Values from experiment

ZrZn2 (cubic Laves phase (MgCu2 type), at 0 K, zero field, calorimetric) by measurement -> Debye temperature 327 K
Pb (Bloch-Gruneisen resistive temperature, room-temperature value, resistivity, 293 K) by measurement -> Debye temperature 85 K
V (bcc, mean value) by measurement -> Debye temperature 390 K
Au (polycrystal, from room-temperature elastic constants, elastic, 298 K) by measurement -> Debye temperature 166 K
PbTe (elastic, 300 K) by measurement -> Debye temperature 164 K
W0.50Re0.50 (P42/mnm, D8b (sigma), low-temperature limit, calorimetric) by measurement -> Debye temperature 327 K
Ti (P63/mmc, hcp, low-temperature limit, critically evaluated, calorimetric) by measurement -> Debye temperature 425 K
Al2O3 (R-3c, sapphire) by measurement -> Debye temperature 900 K
Te (low-temperature limit, calorimetric) by measurement -> Debye temperature 141 K
(Y2O3)0.91(ThO2)0.09 (polycrystal, cubic, elastic, 298 K) by measurement -> Debye temperature 488 K
Ba8Pt2.7Ge41.7 (type-I clathrate, from thermal conductivity data) by measurement -> Debye temperature 230 K
Sn (from low-temperature T^3 heat capacity, calorimetric) by measurement -> Debye temperature 200 K
GaN (P63mc, wurtzite) by measurement -> Debye temperature 600 K
Pr (measured at about half the Debye temperature) by measurement -> Debye temperature 120 K
Ni (from heat capacity near half the Debye temperature, calorimetric) by measurement -> Debye temperature 440 K
Cu (low-temperature limit, calorimetric) by measurement -> Debye temperature 343 K
Pb (Bloch-Grüneisen fit to resistivity, resistivity) by measurement -> Debye temperature 86 K
Nd (limit T to 0 K, calorimetric) by measurement -> Debye temperature 163 K
Xe (Fm-3m, fcc) by measurement -> Debye temperature 64 K
CaF2 (low-temperature limit, from T^3 law, calorimetric) by measurement -> Debye temperature 510 K
Mo (from lowest temperatures, calorimetric) by measurement -> Debye temperature 445 K
Ta (low-temperature limit, calorimetric) by measurement -> Debye temperature 250 K
Pb (from measurements near half the Debye temperature) by measurement -> Debye temperature 85 K
Fe (bcc, elastic, 298 K) by measurement -> Debye temperature 473 K